Measured properties

composition	resistivity (experimental) [μΩ cm]
Ni (Fm-3m, A1, 273 K)	6.05
Bi2.2Sr1.8Ca1.05Cu1.8705Li0.2795O8 (in the basal plane, 300 K)	300
Ni (typical value, 298 K)	6.84
Cu (printed as conductivity, 293 K)	1.79
Al (Fm-3m, fcc, 99.996 mass% purity, 293 K)	2.6548
Rh (273 to 373 K)	4.5
SrMoO3 (film, perovskite, conductivity of thin film)	17.9
Ga (ideal, residual resistivity subtracted, 80 K)	2.73
TiSi2	27
Fe (bcc, high purity, 293 K)	10.1
Er (293 K)	80
Os (hcp, 273 K)	9.5
Fe (293 K)	9.81
TiSi2	15
Mg (electrical conductivity)	4.05
Rb (residual resistivity subtracted, 295 K)	12.5